{"formula": "Si (singly negative charge state, electron-irradiated, for divacancy)", "source": "experimental", "defect level below the conduction band [eV]": 0.39}
{"formula": "Ge (substitutional, double acceptor -/2-, n-type Ge, apparent activation energy, for Ni)", "source": "experimental", "defect level below the conduction band [eV]": 0.303}